Laboratory data

Task: give the experimental result for UCu4Al8 (I4/mmm, ThMn12 type).
Answer: Néel temperature 30 K

Task: give the experimental result for Ba2ErRuO6 (double perovskite).
Answer: Néel temperature 40 K

Q: What Néel temperature has been measured for La2CuO4.01 (polycrystal, approximate; oxygen-poor phase within miscibility gap, oxygen content approximate)?
A: 250 K.

Task: give the experimental result for FeI2 (P-3m1, CdI2 type).
Answer: Néel temperature 9.3 K